compound	quadrupole splitting (measured) [mm/s]
Cs2(AuI2)(AuBr4) (powder, Au(III) site, for Au, 16 K)	1.31
Pr2Fe14B (8j1 site, for Fe, 298 K)	0.28
Fe(OH)2 (Fe2+, for Fe, 300 K)	2.98
KFeF4 (extrapolated to 0 K, for Fe, 0 K)	1.47
YCo3FeB (6i site, for Fe, 78 K)	1.18
FeNb0.6W0.4O4 (Fe2+ doublet, for Fe, 180 K)	2.19
Na2MnFeF7 (two Fe sites unresolved, for Fe, 158 K)	0.527
K2RuCl6 (half e2qQ of the excited state, for Ru, 4.2 K)	0.41
Dy3Fe27.4Cr1.6 (Fe site group 1 of 5, for Fe, 4.2 K)	0.12
Fe7Pr (for Fe, 300 K)	0.57
TeCl4 (for Te)	4.7
Ca4Al2Fe2O10 (powder, brownmillerite, tetrahedral Fe3+, paramagnetic doublet, for Fe, 298 K)	1.264